Experiment gives CsF(HF)3 a melting point of 32.6 °C. Experiments find that RhF6 has a melting point of 70 °C. Experiment gives Mo3Si (Pm-3n, A15) a melting point of 2050 °C. Experiments find that Zr0.924Y0.076O1.962 (6-8 wt% Y2O3 stabilised, formula for 7 wt%, approximate) has a melting point of 2700 °C. Experiment gives YB2 a melting point of 2100 °C. Experiments find that Y3Sc2Al3O12 (Ia-3d, garnet) has a melting point of 1900 °C. Experiment gives Be (metal wire) a melting point of 1280 °C. Experiments find that WC (incongruent, peritectic decomposition) has a melting point of 2776 °C. Experiment gives ScCu (Pm-3m, B2, congruent) a melting point of 1125 °C. Experiments find that Al6Si2O13 has a melting point of 1849 °C. Experiment gives Th (β, bcc) a melting point of 1750 °C. Experiments find that Ce2SnSe4 (orthorhombic, incongruent) has a melting point of 830 °C. Experiment gives Rb3ZrF7 a melting point of 900 °C. Experiments find that CaF2 has a melting point of 1405 °C. Experiments find that SnSe has a melting point of 874 °C. Experiments find that NaF has a melting point of 1001 °C. Experiment gives Cs4Ge4Se12 (orthorhombic, congruent) a melting point of 452 °C. Experiments find that NaBr has a melting point of 735 °C. Experiments find that Nb3Si (P42/n, Ti3P type, incongruent) has a melting point of 1980 °C. Experiments find that FeCr2O4 (Fd-3m, spinel) has a melting point of 2160 °C. Experiment gives Y (distilled Y) a melting point of 1525 °C. Experiments find that TiAl (γ, onset of melting, approximate) has a melting point of 1440 °C. Experiments find that LiBO2(H2O)8 (congruent melting of hydrate) has a melting point of 47 °C. Experiments find that ReSi has a melting point of 1880 °C.